Experimental results

PbTe (polycrystal, 1.5e+18 carriers per cm³, p-type, undoped, spark plasma sintered, 100 nm to 1 um grains, 95% dense, 298 K) by measurement -> Seebeck coefficient 324 μV/K
Np (100 K) by measurement -> Seebeck coefficient 8.9 μV/K
Zr (300 K) by measurement -> Seebeck coefficient 8.9 μV/K
UO2.004 (Fm-3m, 3.6e+18 carriers per cm³, fluorite, p-type, carrier density derived from thermopower, 300 K) by measurement -> Seebeck coefficient 760 μV/K
Ge (1e+14 carriers per cm³, p-type, Ga-doped, 200 K) by measurement -> Seebeck coefficient 1000 μV/K
Bi2Te3 (polycrystal, 6.9e+19 carriers per cm³, n-type, 48.0 wt% Te, 293 K) by measurement -> Seebeck coefficient -132 μV/K
CdSb (polycrystal, 2.9e+17 carriers per cm³, p-type, 0.01% Ag doped, carrier density at 90 K, 298 K) by measurement -> Seebeck coefficient 395 μV/K
TiO (800 K) by measurement -> Seebeck coefficient -12 μV/K
Al65Cu20Co15 (decagonal quasicrystal, along periodic axis, along c, 298 K) by measurement -> Seebeck coefficient 4.5 μV/K
Nb (polycrystal, 75 K) by measurement -> Seebeck coefficient 3.1 μV/K
Nd (300 K) by measurement -> Seebeck coefficient -2.3 μV/K
Ni0.747Al0.253 (polycrystal, nominal composition, 300 K) by measurement -> Seebeck coefficient 3.8 μV/K
CdIn2Se1.6Te2.4 (n-type, Hall coefficient -10 cm3/C, 300 K) by measurement -> Seebeck coefficient -300 μV/K
Cs (300 K) by measurement -> Seebeck coefficient -0.9 μV/K
Sr8Al9Ga7Si30 (7e+20 carriers per cm³, type VIII clathrate, 298 K) by measurement -> Seebeck coefficient -33 μV/K
Al (100 K) by measurement -> Seebeck coefficient -2.2 μV/K
Y (polycrystal, 1400 K) by measurement -> Seebeck coefficient 4.2 μV/K
K (273 K) by measurement -> Seebeck coefficient -13 μV/K
Pd (150 K) by measurement -> Seebeck coefficient -1.6 μV/K
Sn (along c, 373 K) by measurement -> Seebeck coefficient -1.1 μV/K
TaC0.96 by measurement -> Seebeck coefficient -5 μV/K
CrB2 by measurement -> Seebeck coefficient -0.05 μV/K
CeAl3 (peak value, 50 K) by measurement -> Seebeck coefficient 40 μV/K
Mn (1000 K) by measurement -> Seebeck coefficient -1.5 μV/K
Zn (in the basal plane, 373 K) by measurement -> Seebeck coefficient 3.4 μV/K
Bi2S3 (ceramic, 2.3e+16 carriers per cm³, undoped, n-type, 94.2% dense, 298 K) by measurement -> Seebeck coefficient -498 μV/K
Ni (373 K) by measurement -> Seebeck coefficient -22 μV/K
Bi2S2.96Cl0.04 (polycrystal, 1.2e+19 carriers per cm³, n-type, textured, perpendicular to pressing direction, 298 K) by measurement -> Seebeck coefficient -164 μV/K
Al64Cu23Fe13 (icosahedral quasicrystal, along threefold axis, 50 K) by measurement -> Seebeck coefficient -13 μV/K
Cs by measurement -> Seebeck coefficient -0.5 μV/K
Ta (polycrystal, 40 K) by measurement -> Seebeck coefficient 1.5 μV/K
Al64Cu20Ru15Si1 (icosahedral quasicrystal, 298 K) by measurement -> Seebeck coefficient 50 μV/K